Laboratory data

As measured, Sn (β, 293 K) is found to have a shear modulus of 18.4 GPa.
As measured, BeO (ceramic) is found to have a shear modulus of 147 GPa.
As measured, Pt0.546Ni0.454 (Pt-20 wt% Ni) is found to have a shear modulus of 73 GPa.
Te0.14Se0.86 (amorphous) was studied experimentally, and its shear modulus equals 4.16 GPa.
As measured, BaO (Fm-3m, rock salt, Hill average from single-crystal constants, 298 K) is found to have a shear modulus of 35.55 GPa.
Co (P63/mmc, hcp) was studied experimentally, and its shear modulus equals 75.8 GPa.
As measured, Mg (hexagonal, along 44.5 deg from c) is found to have a shear modulus of 18.03 GPa.
KMgF3 (Pm-3m, perovskite, Hill average of single-crystal constants, 298 K) was studied experimentally, and its shear modulus equals 48.86 GPa.
As measured, Ca5In2Sb6 is found to have a shear modulus of 21.9 GPa.
CaSO4 (anhydrite, isotropic polycrystal average) was studied experimentally, and its shear modulus equals 33.6 GPa.
As measured, Co is found to have a shear modulus of 79.3 GPa.
As measured, Y3Al5O12 (ceramic) is found to have a shear modulus of 115.7 GPa.